compound, source, unit cell
"SrCo0.5Al0.3Fe0.2O2.45 (Pm-3m, ceramic, cubic perovskite, vacuum quenched)", experimental, a = 3.91 Å
"NH4SH (P4/nmm, PH4I type (B10))", experimental, "a = 6.01 Å, c = 4.01 Å"
Fe0.034Ni0.966 (292 K), experimental, a = 3.52 Å
Al5Ni2Zr (tetragonal), experimental, a = 4.02 Å
ZnNaAs (C1), experimental, a = 5.9 Å
"YTiO3 (powder, orthorhombic perovskite, 298 K)", experimental, "a = 5.34 Å, b = 5.69 Å, c = 7.61 Å"
Al (99.971% purity), experimental, a = 4.05 Å
Cr3C2 (orthorhombic (D5_10)), experimental, "a = 2.82 Å, b = 5.53 Å, c = 11.47 Å"
"MnAs (P63/mmc, NiAs type)", experimental, a = 3.72 Å
Pb5Sb6S14 (monoclinic), experimental, "a = 21.98 Å, b = 35.12 Å, c = 4.02 Å"
KZrF5(H2O), experimental, "a = 7.63 Å, b = 12.08 Å, c = 11.1 Å"
Ca2FeCoO5 (brownmillerite), experimental, "a = 5.37 Å, b = 11.1 Å, c = 14.8 Å"
K3Al2Nb34O64 (R-3), experimental, "a = 7.83 Å, c = 70.51 Å"
NiAsS (gersdorffite), experimental, a = 5.69 Å
"La5S7 (I41/acd, tetragonal)", experimental, "a = 15.61 Å, c = 20.58 Å"
"Xe (Fm-3m, fcc, 88 K)", experimental, a = 6.2 Å